Reported measurements

Measurements on N2H6UF7 (for U) yield an effective paramagnetic moment of 1.67 μB. By experiment, one obtains for Co0.48Ga0.52 (per Co atom on Ga site, slow-cooled, for Co) an effective paramagnetic moment of 5.7 μB. Measurements on Mn(SO3NH2)2(H2O)3 (for Mn, 85 to 289 K) yield an effective paramagnetic moment of 5.75 μB. By experiment, one obtains for CsNiCl3 (Curie-Weiss, for Ni) an effective paramagnetic moment of 3.37 μB.